Values from experiment

Experiment gives Cu (polycrystal, conductivity, ETP copper, cold-drawn or forged) a resistivity of 1.79 μΩ cm.

Experiments find that Cu0.9254Au0.0746 (293 K) has a resistivity of 5.28 μΩ cm.

Experiments find that Mo6Se8 (grown with Cl or Br transport agent, lightly halogen-doped, 30% uncertainty, 298 K) has a resistivity of 600 μΩ cm.

Experiment gives Au (75 K) a resistivity of 0.43 μΩ cm.

Experiment gives Sn (195 K) a resistivity of 8.7719 μΩ cm.

Experiment gives Cu0.893Ni0.107 (polycrystal, 400 K) a resistivity of 14.81 μΩ cm.

Experiment gives Bi2Sr2CaCu2O8 (normal state, 298 K) a resistivity of 130 μΩ cm.

Experiment gives Mn (α, weak maximum, antiferromagnetic state, 70 K) a resistivity of 133 μΩ cm.

Experiments find that TiSi2 (film, C54, 90 nm arc-deposited film, after annealing at 915-950 C) has a resistivity of 20 μΩ cm.

Experiments find that Sb (given as conductivity, 298 K) has a resistivity of 39.1 μΩ cm.

Experiments find that Tm (polycrystal, residual resistivity subtracted, 200 K) has a resistivity of 46 μΩ cm.

Experiments find that TiB2 (polycrystal, 98.2% pure, 99% dense, B/Ti = 1.97, 298 K) has a resistivity of 7.4 μΩ cm.

Experiments find that Ag0.397Pd0.603 (Ag-60 wt% Pd) has a resistivity of 42 μΩ cm.

Experiments find that Co (293 K) has a resistivity of 6.3 μΩ cm.

Experiment gives Hg (α, rhombohedral, polycrystalline average obtained from single-crystal values, 227.6 K) a resistivity of 21.2 μΩ cm.

Experiment gives Ru (hcp, 293 K) a resistivity of 7.3 μΩ cm.

Experiment gives Hf (hexagonal, 273 K) a resistivity of 29.4 μΩ cm.

Experiment gives Cs (bcc) a resistivity of 18.9 μΩ cm.

Experiment gives Ag0.99Mn0.01 (295 K) a resistivity of 4 μΩ cm.

Experiments find that MoB2 (probably sintered sample, 298 K) has a resistivity of 30 μΩ cm.

Experiments find that Cu0.946Ni0.054 (300 K) has a resistivity of 7.82 μΩ cm.

Experiment gives Ag0.899Pd0.101 (293 K) a resistivity of 5.8 μΩ cm.

Experiment gives Pr (ideal, residual resistivity subtracted, 150 K) a resistivity of 46 μΩ cm.

Experiments find that Au (1273 K) has a resistivity of 12.54 μΩ cm.